Zr (polycrystal, alpha, for Mo, 873 to 1123 K) | experimental | diffusion prefactor D0 6.22e-08 cm²/s
Ni (chemical interdiffusion, 0-0.93 at% Mo, for Mo, 1423 to 1673 K) | experimental | diffusion prefactor D0 3 cm²/s
Zn0.996Cu0.004 (for Zn, along c) | experimental | diffusion prefactor D0 0.029 cm²/s
Au0.51Cd0.49 (115Cd tracer, for Cd, 713 to 823 K) | experimental | diffusion prefactor D0 1.5 cm²/s
Cd (from alloy with 4 at% Hg, for Hg, 429 to 475 K) | experimental | diffusion prefactor D0 2.6 cm²/s
InAs (for Ge, 900 to 1200 K) | experimental | diffusion prefactor D0 3.7e-06 cm²/s
Si (for Au, 1273 to 1473 K) | experimental | diffusion prefactor D0 5e-05 cm²/s
Ge (for Au, 873 to 1023 K) | experimental | diffusion prefactor D0 250 cm²/s
AgCl (pure, for Cl, 603 to 713 K) | experimental | diffusion prefactor D0 133 cm²/s
Ti (polycrystal, β, first of two listed Arrhenius terms, for Ti, 1173 to 1813 K) | experimental | diffusion prefactor D0 0.00036 cm²/s
Fe (γ, volume diffusion, for C, 1173 to 1323 K) | experimental | diffusion prefactor D0 0.1 cm²/s
Na (polycrystal, for K, 273 to 364 K) | experimental | diffusion prefactor D0 0.08 cm²/s